composition, source, unit cell
GeS2 (orthorhombic), measured, "a = 11.68 Å, b = 22.3 Å, c = 6.87 Å"
BaAl2O4 (hexagonal), measured, "a = 5.22 Å, c = 8.808 Å"